formula, source, thermal conductivity [W/(m K)]
Al2O3 (α), experimental, 30.1
"UN (Fm-3m, NaCl type, 1273 K)", experimental, 24.5
"Si3N4 (ceramic, hot isostatically pressed, mean over range, 300 to 1260 K)", experimental, 25
"TiC (sample density 4.5 g/cm3, 293 K)", experimental, 28
"Al6Si2O13 (ceramic, mullite, density 2.8 g/cm3, 400 K)", experimental, 5.2
Sn, experimental, 61.7
"BeAl2O4 (Pnma, chrysoberyl, Cr-doped (alexandrite), 0.05-0.3 at% Cr)", experimental, 23
"AlN (film, sputtered film 560-640 nm thick, 1.1 at% oxygen impurity, through-thickness, from diffusivity with bulk density and heat capacity, 298 K)", experimental, 28
"Y3Al5O12 (Ia-3d, garnet, Nd-doped, about 1 at.%, 473 K)", experimental, 6.7
"Al2O3 (ceramic, 99.5% Al2O3, 293 K)", experimental, 35
"Ti3AlCN (lattice part, total minus Wiedemann-Franz electronic part, 298 K)", experimental, 36
"Cr4B (zero porosity, 293 K)", experimental, 11
"Si (p-type, Au-doped, 77 K)", experimental, 840
"FeSi2 (polycrystal, 293 K)", experimental, 12.2
Mg, experimental, 167.4
"BaSO4 (baryte, along b)", experimental, 1.7